Experimental results

Researchers measured W (initial heat, zero coverage, per adsorbed atom, for Cs) and found that its heat of adsorption is 64 kcal/mol. When C (graphite, graphitized carbon black, initial differential heat, approximate, for methanol) is measured, the heat of adsorption is 5.3 kcal/mol. When YbCl2 (physisorption, 20 to 80 C, approximate, nearly coverage independent, for HCl) is measured, the heat of adsorption is 4.5 kcal/mol. Researchers measured Pt ((111) face, fcc, for N) and found that its heat of adsorption is 127 kcal/mol. Researchers measured W (desorption energy as neutral atoms, zero coverage, for Cs) and found that its heat of adsorption is 65 kcal/mol. When Pt (approximate value, for CO) is measured, the heat of adsorption is 30 kcal/mol. When Fe (catalyst, initial differential heat, for NH3, 273 to 293 K) is measured, the heat of adsorption is 16 kcal/mol. When Fe (film, initial heat, evaporated film, for N2) is measured, the heat of adsorption is 40 kcal/mol. Researchers measured Pt (fcc, total tip surface, for N2) and found that its heat of adsorption is 9 kcal/mol. When W (dilute layer, chemisorption, for O2) is measured, the heat of adsorption is 194 kcal/mol. Researchers measured Pt ((111) face, binding energy of adsorbate to surface, for N) and found that its heat of adsorption is 127 kcal/mol. Researchers measured W (initial heat, per mole H2, for H2) and found that its heat of adsorption is 45 kcal/mol.